composition & method & formation enthalpy [kJ/mol] \\
\hline
SnI4 & experiment & -215 \\
RuSi & experiment & -84 \\